By experiment, one obtains for Ni a Curie temperature of 627 K.
Measurements on (La0.5Nd0.5)0.6667Ca0.3333MnO3 (natural oxygen (16O), coexists with charge-ordered insulating regions) yield a Curie temperature of 100 K.
By experiment, one obtains for Gd3Fe5O12 (garnet) a Curie temperature of 564 K.
By experiment, one obtains for Ni (fcc) a Curie temperature of 628 K.